{"formula": "CrSO4 (for Cr)", "source": "lab-measured", "effective paramagnetic moment [μB]": 4.8}